Values from experiment

CrSe1.48 (powder, NiAs type, Se-rich limit of gamma phase, 59.7 at.% Se) | measured | unit cell a = 3.61 Å, c = 5.78 Å